Measured properties

composition	density (experimental) [g/cm³]
UCo (cubic)	15.37
Ba3.14Bi2.39Sn0.61S8 (orthorhombic, calculated from X-ray cell)	5.411
Mn2SiO4 (Pnma, tephroite (olivine type), X-ray density, 298 K)	4.1545
Be (given as specific gravity, 298 K)	1.8
V7Al45	3.099
ZnS (chemical vapor deposited)	4.08
AlB12 (P43212, α)	2.55
Mg75Zn25 (amorphous, metallic glass)	2.65
NH3OHCr(SO4)2(H2O)12 (alum)	1.75
Ni6SnS2 (butianite, tetragonal)	7.353
Fe(PO4)(H2O)2 (strengite, 298 K)	2.9
CsLa(SO4)2 (P21/c, monoclinic, calculated from X-ray cell)	4.13